Measured properties

- (NH3)K3C60 (face-centred orthorhombic, 298 K): unit cell (experimental) a = 14.917 Å, b = 14.971 Å, c = 13.692 Å
- Mn3Zn0.93N (polycrystal, antiperovskite, antiferromagnetic M_NTE phase, cubic subcell, 160 K): unit cell (experimental) a = 3.909 Å
- ThGeS (powder, tetragonal): unit cell (experimental) c = 17.14 Å
- NbSn2 (CuMg2 type, orthorhombic): unit cell (experimental) b = 9.852 Å
- ZnLiP (Fm-3m, C1): unit cell (experimental) a = 5.779 Å
- Al: unit cell (experimental) a = 4.1 Å
- CdCuSb (C1): unit cell (experimental) a = 6.26 Å
- WSCl4 (triclinic cell): unit cell (experimental) a = 8.278 Å, b = 6.092 Å, c = 6.923 Å
- Na2ZrSi3O9(H2O)3 (R32, hilairite): unit cell (experimental) a = 10.556 Å, c = 15.855 Å
- KMgH3 (Pm-3m, perovskite): unit cell (experimental) a = 4.01 Å
- AlNb3 (Pm-3n, ceramic, A15, sintered): unit cell (experimental) a = 5.186 Å
- Mg2SiMo12O40(H2O)31 (Fd-3m, cubic, structure type B): unit cell (experimental) a = 23.09 Å
- Mo2B5 (D8_i): unit cell (experimental) a = 3.007 Å, c = 20.91 Å
- NH4HSO4: unit cell (experimental) b = 4.6 Å
- Ca2Co(AsO4)2(H2O)2 (β-roselite): unit cell (experimental) a = 5.89 Å, b = 7.69 Å, c = 5.56 Å
- K3ZrF7 (cubic): unit cell (experimental) a = 8.988 Å
- ErPO4 (I41/amd, zircon): unit cell (experimental) a = 6.863 Å, c = 6.007 Å
- Na2TiF6 (hexagonal): unit cell (experimental) a = 9.21 Å, c = 5.15 Å
- LiMgN (CaF2 type, ternary): unit cell (experimental) a = 4.97 Å
- YBa2Cu3O7: unit cell (experimental) a = 3.82 Å, b = 3.89 Å
- Ce2PbS4 (cubic): unit cell (experimental) a = 8.705 Å
- CeZn11 (I41/amd, powder, BaCd11 type): unit cell (experimental) a = 10.66 Å, c = 6.86 Å
- Fe0.75Al0.125Si0.125 (Fm-3m, D03): unit cell (experimental) a = 5.713 Å
- SiO2 (fibrous, orthorhombic, 293 K): unit cell (experimental) a = 4.7 Å, b = 5.2 Å, c = 8.4 Å